Values from experiment

| compound | bond length [Å], experimental |
|---|---|
| Sr2CuO3 (along the chains and within the dumbbells, for Cu-O) | 1.96 |
| ZrCl4 (P2/c, terminal Cl, shortest bond, for Zr-Cl) | 2.31 |
| Nb3Cl5O2 (Pmmn, within Nb3 cluster, Cl-bridged edge, for Nb-Nb) | 2.847 |
| Cs11O3 (shortest intracluster distance, on cluster trigonal axis, for Cs-Cs) | 3.67 |
| YBa2Cu3O7 (Pmmm, orthorhombic, Cu(1)-O(1) bond, for Cu-O) | 1.838 |
| Gd3Cl3C (I4132, for Gd-C) | 2.513 |
| KBaFe2(PO4)3 (P213, powder, langbeinite type, P-O(1), for P-O, 4.2 K) | 1.52 |
| FeO (for Fe-O) | 2.12 |
| TmOI (P4/nmm, powder, PbFCl type, for Tm-O) | 2.26 |
| CuBr (P63mc, wurtzite, for Cu-Br) | 2.498 |
| Li7PN4 (P-43n, powder, one of two P sites, for P-N) | 1.69 |
| CaWO4 (I41/a, scheelite, four shorter of eight Ca-O bonds, for Ca-O) | 2.44 |